Experimental results

| compound | refractive index, experimental |
|---|---|
| BeAlSiO4(OH) (at 589 nm, euclase, greatest principal value) | 1.673 |
| BaF2 (IR window material) | 1.45 |
| CaCl2 (at 589 nm, orthorhombic, greatest principal value) | 1.613 |
| NH4H2PO4 (at 406.2 nm, along c) | 1.4914 |
| TiO2 (I41/amd, at 589 nm, anatase, along c) | 2.4986 |
| Mg(OH)2 (P-3m1, at 589 nm, brucite, in the basal plane) | 1.559 |
| TiO2 (film, at 640 nm, 280 nm thick, substrate at room temperature) | 2.21 |
| MgF2 (P42/mnm, at 589 nm, sellaite, relative to air, in the basal plane) | 1.378 |
| Ca2Co(AsO4)2(H2O)2 (at 589 nm, β-roselite, middle principal value) | 1.737 |
| ZnS (at 600 nm, cubic (-43m)) | 2.364 |
| BaSO4 (at 589 nm, barytes, greatest principal value) | 1.649 |
| LiTaO3 (R3c, at 1600 nm, in the basal plane, 298 K) | 2.1174 |